Reported measurements

RbCl (Fm-3m, rocksalt, low-temperature limit, calorimetric) was studied experimentally, and its Debye temperature equals 168 K.
Ag (from fitting heat capacity at T to Debye function, calorimetric, 124.2 K) was studied experimentally, and its Debye temperature equals 225 K.